Reported measurements

| compound | Curie temperature [K], measured |
|---|---|
| Ca0.86La0.14Fe12O19 | 718 |
| Fe (monolayer, 1.0 monolayer thick on Au(100)) | 315 |
| Ni82Fe18 | 853 |
| CoFe2O4 (spinel) | 790 |